[measured] Si (approximate, rounded value): melting point = 1400 °C
[measured] Yb (β (bcc)): melting point = 824 °C
[measured] K2Si4O9: melting point = 765 °C
[measured] CsCl (α): melting point = 642 °C
[measured] Mo (fiber): melting point = 2590 °C
[measured] Ca12Al14O32S (incongruent, to CaS and liquid): melting point = 1482 °C
[measured] Na2SO4(H2O)10 (mirabilite): melting point = 32.38 °C
[measured] CaMgSi2O6 (C2/c, diopside): melting point = 1390 °C
[measured] TiN (cubic): melting point = 2950 °C
[measured] BeCl2 (β, metastable melting): melting point = 410 °C
[measured] Yb (γ, bcc): melting point = 819 °C
[measured] LaCrO3: melting point = 2510 °C
[measured] Er2Sn3Se9 (congruent): melting point = 655 °C
[measured] GeSbBiTe4 (congruent): melting point = 577 °C
[measured] CaZrO3: melting point = 2400 °C
[measured] NaNbO3: melting point = 1422 °C
[measured] TlBr3(H2O)4 (hydrate, decomposes easily): melting point = 40 °C
[measured] Na2Ge2S5 (congruent): melting point = 680 °C
[measured] SbI3(S8)3: melting point = 117 °C
[measured] TaC: melting point = 3885 °C
[measured] Se (grey): melting point = 220.5 °C
[measured] Na3GdCl6 (incongruent): melting point = 486 °C
[measured] B4C (commercial boron carbide, 0.14% Fe): melting point = 2455 °C
[measured] SmI2 (monoclinic): melting point = 520 °C
[measured] Pd4S (incongruent (peritectic)): melting point = 761 °C
[measured] PF2Br: melting point = -133.8 °C
[measured] Ta4.5Si (hexagonal): melting point = 2510 °C
[measured] Ni: melting point = 1462 °C
[measured] Ca3Al2O6 (incongruent): melting point = 1539 °C
[measured] CaAl2Si2O8: melting point = 1558 °C
[measured] K3ZrF7: melting point = 921 °C
[measured] Co (fcc): melting point = 1494 °C